Experimental results

compound, source, defect level above the valence band [eV]
"GaAs (acceptor, for Fe)", lab-measured, 0.52
"GaAs (acceptor, for Cu-Te complex)", lab-measured, 0.19
"Ge (acceptor, for Be)", lab-measured, 0.024
"ZnS (film, uncontrolled impurity, from PL line using assumed gap 3.68 eV, for Cu, 4.7 K)", lab-measured, 1.34
"Si (bistable defect, for Au-Cu pair)", lab-measured, 0.42
"SiC (P63mc, 4H, acceptor, deep boron level, for B)", lab-measured, 0.65
"CdTe (acceptor complex, singly negative, trap level, for Cd vacancy-halogen donor on Te site associate (A-centre))", lab-measured, 0.12
Si (for In), lab-measured, 0.155
"GaP (deep acceptor, for Ni)", lab-measured, 0.5
"GaAs (deep acceptor, for Cu)", lab-measured, 0.37
"Ge (acceptor, for B, 10 K)", lab-measured, 0.0105
GaN (for Li), lab-measured, 0.95